Reported measurements

According to lab measurements, SiC (F-43m, film, 3C, strained epilayer on Si, about 0.92 GPa residual stress) has a zone-centre TO phonon of 792.9 cm⁻¹.
In the laboratory, GaN (P63mc, wurtzite, E1) shows a zone-centre TO phonon of 559.9 cm⁻¹.
In the laboratory, ZnO (P63mc, wurtzite) shows a zone-centre TO phonon of 414 cm⁻¹.
According to lab measurements, InSb (ZnS structure, 4 K) has a zone-centre TO phonon of 185 cm⁻¹.
In the laboratory, KBr (300 K) shows a zone-centre TO phonon of 113.6 cm⁻¹.
According to lab measurements, C (Fd-3m, diamond, degenerate with LO, 298 K) has a zone-centre TO phonon of 1332 cm⁻¹.
According to lab measurements, ZnS (F-43m, zincblende, 300 K) has a zone-centre TO phonon of 271 cm⁻¹.
According to lab measurements, InSb (300 K) has a zone-centre TO phonon of 180 cm⁻¹.
In the laboratory, ZnS0.330Se0.670 (lower-frequency of two TO modes) shows a zone-centre TO phonon of 211 cm⁻¹.
In the laboratory, PbS shows a zone-centre TO phonon of 65 cm⁻¹.
According to lab measurements, PbS (298 K) has a zone-centre TO phonon of 71 cm⁻¹.
According to lab measurements, ZnS (P63mc, wurtzite, E1, in the basal plane, 300 K) has a zone-centre TO phonon of 274 cm⁻¹.
According to lab measurements, Si (crystalline) has a zone-centre TO phonon of 520 cm⁻¹.
According to lab measurements, SiC (table mostly at 300 K) has a zone-centre TO phonon of 791 cm⁻¹.
In the laboratory, InSb (F-43m, zincblende, 300 K) shows a zone-centre TO phonon of 179.1 cm⁻¹.
According to lab measurements, KCl has a zone-centre TO phonon of 142 cm⁻¹.
According to lab measurements, KBr has a zone-centre TO phonon of 121 cm⁻¹.
According to lab measurements, SrO (Fm-3m, NaCl type) has a zone-centre TO phonon of 227 cm⁻¹.
In the laboratory, Si shows a zone-centre TO phonon of 521 cm⁻¹.
According to lab measurements, AgBr has a zone-centre TO phonon of 79.63 cm⁻¹.
According to lab measurements, CdF2 (Fm-3m, fluorite, 295 K) has a zone-centre TO phonon of 202 cm⁻¹.
According to lab measurements, LiF (main oscillator of two-oscillator fit, 85 K) has a zone-centre TO phonon of 315 cm⁻¹.
In the laboratory, C (Fd-3m, film, diamond, hot-filament CVD film on silicon) shows a zone-centre TO phonon of 1333 cm⁻¹.
According to lab measurements, Hg0.91Mn0.09Te (main lattice oscillator of several, 295 K) has a zone-centre TO phonon of 120 cm⁻¹.
In the laboratory, CuI shows a zone-centre TO phonon of 127 cm⁻¹.
In the laboratory, SiC (F-43m, film, 3C, epilayer on Si under residual biaxial tensile stress, not strain-free) shows a zone-centre TO phonon of 789.3 cm⁻¹.
According to lab measurements, AgCl (Fm-3m, NaCl type) has a zone-centre TO phonon of 103 cm⁻¹.
In the laboratory, C (Fd-3m, diamond, pure 12C, from polynomial fit to Raman data) shows a zone-centre TO phonon of 1332.8 cm⁻¹.
According to lab measurements, Si (film substrate) has a zone-centre TO phonon of 520 cm⁻¹.
According to lab measurements, GaN (P63mc, wurtzite, E1, 300 K) has a zone-centre TO phonon of 558 cm⁻¹.
According to lab measurements, GaN (P63mc, wurtzite, A1) has a zone-centre TO phonon of 531.8 cm⁻¹.
According to lab measurements, AgBr has a zone-centre TO phonon of 76 cm⁻¹.